Values from experiment

Researchers measured Ge (for Cu, 1073 K) and found that its diffusion coefficient is 2.7e-05 cm²/s.